Experimental results

K4Fe(CN)6(H2O)3 (tetragonal) | lab-measured | density 1.85 g/cm³
PaO (Fm-3m, NaCl type, X-ray density) | lab-measured | density 13.43 g/cm³
Ag10Pb4(Sb17Bi9)S48 (oscarkempffite, orthorhombic, calculated from X-ray cell) | lab-measured | density 5.8 g/cm³
FeAl | lab-measured | density 5.585 g/cm³